Measured properties

According to lab measurements, W ((114) face) has a work function of 4.42 eV.
In the laboratory, Cu (film, polycrystalline film evaporated in UHV) shows a work function of 4.65 eV.
According to lab measurements, Mg (vacuum work function) has a work function of 3.7 eV.
According to lab measurements, Au has a work function of 4.96 eV.
In the laboratory, Sc (thermal work function) shows a work function of 3.23 eV.
In the laboratory, W (Richardson work function) shows a work function of 4.54 eV.
In the laboratory, TiN (film, emitter film, before oxygen radical treatment) shows a work function of 3.2 eV.
According to lab measurements, Pt (average value) has a work function of 5.36 eV.
In the laboratory, TiN shows a work function of 3.1 eV.
According to lab measurements, C (monolayer, graphene, undoped, approximate) has a work function of 4.5 eV.
According to lab measurements, YbB6 (film, coating on metal, extrapolated to 0 K from linear high-temperature fit) has a work function of 3.13 eV.
In the laboratory, CaO (effective work function at T, 1000 K) shows a work function of 2.5 eV.
According to lab measurements, W ((113) face) has a work function of 4.71 eV.
In the laboratory, Cd (W0 in W = W0 + alpha T, extrapolated to 0 K) shows a work function of 4.1 eV.
In the laboratory, Mo (Richardson work function, not temperature-corrected) shows a work function of 4.38 eV.
In the laboratory, W (typical value) shows a work function of 4.8 eV.
According to lab measurements, BaO has a work function of 1.3 eV.
In the laboratory, Li shows a work function of 2.91 eV.
According to lab measurements, Pr has a work function of 2.7 eV.
In the laboratory, Sm2O3 (film, coating on metal, extrapolated to 0 K from linear high-temperature fit) shows a work function of 2.8 eV.
According to lab measurements, Ir (Fm-3m, fcc, 298 K) has a work function of 5.27 eV.
According to lab measurements, Ta (Richardson-Dushman fit) has a work function of 4.1 eV.
According to lab measurements, Pt has a work function of 5.61 eV.
In the laboratory, Mo ((310) face, relative to emitter average) shows a work function of 4.13 eV.
In the laboratory, Pb shows a work function of 4.06 eV.
According to lab measurements, BeO (effective work function at T, 1400 K) has a work function of 3.8 eV.
According to lab measurements, Eu2O3 (apparent (Richardson) work function) has a work function of 2.6 eV.
In the laboratory, W (polycrystal, approximate value) shows a work function of 4.6 eV.
According to lab measurements, W (Richardson plot value, 1400 to 2400 K) has a work function of 4.52 eV.
In the laboratory, ZrO2 (Richardson constant A = 0.35 A/cm2/K2) shows a work function of 3.4 eV.
According to lab measurements, W ((113) face) has a work function of 4.46 eV.
According to lab measurements, Au has a work function of 5.21 eV.